Band gap
- HgGaInS₄: 2.41 eV
- AgSbS₂: 1.72 eV
- KGaSnS₄: 2.1 eV
- CaS: 4.4 eV
- VTa₃S₆: 0 eV
- ZrS₂: 1.68 eV